Reported measurements

According to lab measurements, SmFeO3 (orthorhombic distorted perovskite, weak ferromagnetism of canted antiferromagnet, along a) has a saturation magnetisation of 0.0084 T.
In the laboratory, PrFe11Ti (tetragonal) shows a saturation magnetisation of 1.4 T.